{"formula": "K2CoF4 (K2NiF4 type)", "source": "lab-measured", "magnetic order": "antiferromagnetic"}